Laboratory data

GaP (F-43m, zincblende, electroreflectance (electrolyte method), 298 K) | measured | smallest direct gap 2.74 eV
TlCl (Pm-3m, CsCl structure, X6+ to X6-, 4.2 K) | measured | smallest direct gap 3.41 eV
TiO2 (I41/amd, anatase) | measured | smallest direct gap 3.5 eV
SrTiO3 (photoelectrolysis quantum efficiency) | measured | smallest direct gap 3.74 eV
Ga2O3 (Fd-3m, γ (defective spinel)) | measured | smallest direct gap 5.0 eV
In2Te3 (298 K) | measured | smallest direct gap 1.14 eV
SbSI (E parallel to c, absorption edge, along c) | measured | smallest direct gap 1.95 eV
GaSe (298 K) | measured | smallest direct gap 2.02 eV
Ga2O3 (β, ARPES) | measured | smallest direct gap 4.9 eV
SnS | measured | smallest direct gap 1.3 eV
Ga2O3 (P63mc, ε (hexagonal)) | measured | smallest direct gap 5.0 eV
CdGa2Se4 (I-4, direct, optical absorption) | measured | smallest direct gap 2.43 eV